YBa2Cu3O7 (orthorhombic, 3d5/2, for Y) | experimental | core-level binding energy 155.8 eV
Zr (3s1/2, for Zr) | experimental | core-level binding energy 431 eV
La2O3 (powder, La 3d5/2, catalyst support with residual nitrate, for La) | experimental | core-level binding energy 835 eV
Na3PdF6 (3d5/2, for Pd) | experimental | core-level binding energy 338 eV
GaAs (3d5/2, for As) | experimental | core-level binding energy 41.2 eV
Mg (2p3/2, relative to vacuum level (work function added), for Mg) | experimental | core-level binding energy 52.9 eV
CdTe (3d5/2, for Cd) | experimental | core-level binding energy 405 eV
LaFeO3 (powder, perovskite, 1s, lowest-energy component, C 1s at 284.8 eV, for O, 298 K) | experimental | core-level binding energy 529.3 eV
SiO2 (film, 1s, sputtered without oxygen flow, slightly O-deficient, C 1s at 285.01 eV, for O) | experimental | core-level binding energy 533.02 eV
Se (3d3/2, for Se) | experimental | core-level binding energy 55.5 eV
Si (2p, p-type substrate under HfO2/SiO2 stack without Al2O3, band bending not corrected, for Si) | experimental | core-level binding energy 99.2 eV
Li2CO3 (C 1s, for C) | experimental | core-level binding energy 290.5 eV
LiNi0.5Mn1.5O4 (powder, disordered spinel, 2p3/2, Mn4+ component, made at 800 C, for Mn) | experimental | core-level binding energy 643.4 eV
Rh (4p, unresolved doublet, for Rh) | experimental | core-level binding energy 48.3 eV
SrMnO3 (P63/mmc, powder, hexagonal, 2p1/2, Mn3+ component, for Mn) | experimental | core-level binding energy 652.8 eV
LiF (film, 1s, component of mixed surface layer on Li, LiAsF6 electrolyte, for Li) | experimental | core-level binding energy 56.7 eV